In the laboratory, AlSb (300 K) shows a thermal conductivity of 60 W/(m K).
According to lab measurements, KCl (sylvine, 273 K) has a thermal conductivity of 7 W/(m K).